Measured properties

By experiment, one obtains for ZnS (300 K) an elastic constant C44 of 45 GPa.